Values from experiment

By experiment, one obtains for Na0.2Ca0.8Al1.8Si2.2O8 (at 589 nm, plagioclase (bytownite), greatest principal value) a refractive index of 1.579.